Laboratory data

According to lab measurements, Fe3F8(H2O)2 has a monoclinic angle β of 118.38 °.

According to lab measurements, Fe2Al2(UO2)2(PO4)4(SO4)(OH)2(H2O)18 (coconinoite) has a monoclinic angle β of 106.6 °.

In the laboratory, CsH2PO4 (paraelectric monoclinic) shows a monoclinic angle β of 107.73 °.

According to lab measurements, La2(OH)4SO4(H2O)2 (powder) has a monoclinic angle β of 90.454 °.

In the laboratory, Cs2BaFe(CN)6(H2O)2 shows a monoclinic angle β of 78.56 °.

In the laboratory, Ni50.6Mn28.8Ga20.6 (polycrystal, 7M martensite, monoclinic, at low temperature) shows a monoclinic angle β of 93.4 °.

According to lab measurements, Nd2WO6 (monoclinic, scheelite-related) has a monoclinic angle β of 92 °.

According to lab measurements, Dy2Rh3Ge5 (Lu2Co3Si5 type) has a monoclinic angle β of 92 °.